Laboratory data

As measured, CrTe (hexagonal, K1, 283 K) is found to have a magnetic anisotropy constant of -0.15 MJ/m³. As measured, Co0.01Fe2.99O4 (Fd-3m, spinel, K1, 300 K) is found to have a magnetic anisotropy constant of 0 MJ/m³. Co (P63/mmc, hcp, 290 K) was studied experimentally, and its magnetic anisotropy constant equals 0.45 MJ/m³. Ni0.745Fe0.255 (cooled at 1.2 C/h, more nearly ordered, 298 K) was studied experimentally, and its magnetic anisotropy constant equals -0.003 MJ/m³. As measured, Fe3O4 (magnetite) is found to have a magnetic anisotropy constant of -0.0126 MJ/m³. As measured, CoFe2O4 (spinel, K1, 293 K) is found to have a magnetic anisotropy constant of 0.27 MJ/m³. As measured, Co (K1, uniaxial, 298 K) is found to have a magnetic anisotropy constant of 0.45 MJ/m³. Ni0.8Fe2.2O4 (cubic ferrite, 77 K) was studied experimentally, and its magnetic anisotropy constant equals -0.0042 MJ/m³. As measured, Co (298 K) is found to have a magnetic anisotropy constant of 0.41 MJ/m³. Co (P63/mmc, hcp, bulk value, uniaxial Ku) was studied experimentally, and its magnetic anisotropy constant equals 0.4 MJ/m³. Mn0.38Ni0.39Fe2.23O4 (K1, 90 K) was studied experimentally, and its magnetic anisotropy constant equals -0.0105 MJ/m³. Fe0.25Co0.25Ni0.50 (Fm-3m, fcc, K1; alloy percentages not stated as at.% or wt.%, 295 K) was studied experimentally, and its magnetic anisotropy constant equals 0.00035 MJ/m³. As measured, Co0.041Mn0.878Fe2.068O4 (290 K) is found to have a magnetic anisotropy constant of 0.00159 MJ/m³. As measured, Co (P63/mmc, hcp, 298 K) is found to have a magnetic anisotropy constant of 0.453 MJ/m³. MnAl (P4/mmm, film, τ, L1_0, perpendicular anisotropy constant, epitaxial film on GaAs(001)) was studied experimentally, and its magnetic anisotropy constant equals 1.365 MJ/m³. As measured, Fe2O3 (powder, γ, acicular particles, 298 K) is found to have a magnetic anisotropy constant of -0.00464 MJ/m³.